formula & method & density [g/cm³] \\
\hline
La (hex) & experiment & 6.17 \\
K2Mn2(SO4)3 (P213, manganolangbeinite) & experiment & 3.02 \\